Table 3. Band-gap energy of some solids
Material	$E_g$ (eV)
Ba5Nb4O15	3.8
Nb3Se5Cl7	1.49